{"formula": "CePtSi3 (I4mm, BaNiSn3 type, highest of two magnetic transitions)", "source": "experimental", "Néel temperature [K]": 4.8}
{"formula": "PrBa2Cu3O6.9 (ceramic, orthorhombic, ordering of Pr sublattice)", "source": "experimental", "Néel temperature [K]": 14.5}